According to lab measurements, Pd (Fm-3m, fcc) has a Grüneisen parameter of 2.2.
According to lab measurements, W (bcc) has a Grüneisen parameter of 1.6.
According to lab measurements, H2 (P63/mmc, hcp, pure para-H2, lattice, 4.2 K) has a Grüneisen parameter of 2.2.
In the laboratory, MgO (thermodynamic gamma) shows a Grüneisen parameter of 1.5.